Values from experiment

MgO (298 K) | experimental | elastic constant C11 289.2 GPa
Nb (Im-3m, bcc, 298 K) | experimental | elastic constant C11 240.2 GPa
Li (Im-3m, bcc) | experimental | elastic constant C11 13.4 GPa
RbCl (300 K) | experimental | elastic constant C11 36.53 GPa